composition, source, melting point [K]
"ZrC0.82 (Fm-3m, B1 (NaCl))", measured, 3710
GaP (under phosphorus vapour pressure of about 30 MPa), measured, 1740
"Ni2Si (P63/m, hexagonal)", measured, 1560
Ce3S4, measured, 2320
"TiN (δ, cubic)", measured, 3220
"Zr (approximate, commercial purity)", measured, 2120
"Ar (solid, triple point)", measured, 84
LiNO2, measured, 493